Measured properties

| compound | thermal conductivity [W/(m K)], experimental |
|---|---|
| Mo (>99% purity) | 142 |
| LiCaAlF6 (colquiriite, Ce3+ or Cr3+ doped laser material, along a, 298 K) | 4.6 |